Laboratory data

Task: give the experimental result for FeTiO3 (R-3, at 589 nm, ilmenite, in the basal plane).
Answer: refractive index 2.7

Task: give the experimental result for Na2Al2Si3O10(H2O)2 (at 535 nm, natrolite, greatest principal value).
Answer: refractive index 1.4918

Task: give the experimental result for P (at 589 nm, uniaxial form, along c).
Answer: refractive index 3.15

Task: give the experimental result for AgNO3 (at 589 nm, least principal value, 298 K).
Answer: refractive index 1.729

Task: give the experimental result for Li2CO3 (at 589 nm, monoclinic, lower of two listed values).
Answer: refractive index 1.43

Task: give the experimental result for Na2LiFeSi6O15 (Cmce, at 589 nm, emeleusite, least principal value).
Answer: refractive index 1.596

Q: What refractive index has been measured for Be2SiO4 (phenakite, red light, in the basal plane)?
A: 1.654.

Task: give the experimental result for SiO (film).
Answer: refractive index 2

Task: give the experimental result for TiO2 (Pbca, at 671.6 nm, brookite, middle principal value).
Answer: refractive index 2.5443

Q: What refractive index has been measured for NH4H2PO4 (at 532 nm, in the basal plane)?
A: 1.528.

Task: give the experimental result for YVO4 (I41/amd, along c).
Answer: refractive index 2.168

Task: give the experimental result for SiO2 (at 589 nm, quartz (chalcedony), mean index).
Answer: refractive index 1.54

Task: give the experimental result for LiNbO3 (at 1150 nm, trigonal, in the basal plane).
Answer: refractive index 2.229

Task: give the experimental result for Na25BaY2(CO3)11(HCO3)4(SO4)2F2Cl (P63/m, at 589 nm, mineevite-(Y), in the basal plane).
Answer: refractive index 1.536

Q: What refractive index has been measured for Ge2Sb2Te5 (film, at 780 nm, crystalline phase, 298 K)?
A: 5.2.

Task: give the experimental result for Al2O3 (corundum, orientation-averaged, visible, relative to air).
Answer: refractive index 1.75

Q: What refractive index has been measured for ZnS (at 1400 nm, 300 K)?
A: 2.3.

Task: give the experimental result for CdS (at 515 nm, hexagonal, 6mm, along c).
Answer: refractive index 2.726

Task: give the experimental result for ZnGa2O4 (at 300 nm, spinel).
Answer: refractive index 2.074

Task: give the experimental result for ZnS (at 10000 nm, multispectral grade).
Answer: refractive index 2.2

Task: give the experimental result for TiO2 (P42/mnm, powder, at 589 nm, rutile, average index).
Answer: refractive index 2.76

Q: What refractive index has been measured for Sr0.75Ba0.25Nb2O6 (at 633 nm, tetragonal (4mm), along c)?
A: 2.299.

Task: give the experimental result for SrAl3PO4SO4(OH)6 (R-3m, at 589 nm, svanbergite, natural mineral, some Ca, in the basal plane).
Answer: refractive index 1.631

Q: What refractive index has been measured for Ca2SiO4 (Pnma, at 589 nm, γ, least principal value)?
A: 1.64.